Measured properties

Task: give the experimental result for TbSe (Fm-3m).
Answer: magnetic order antiferromagnetic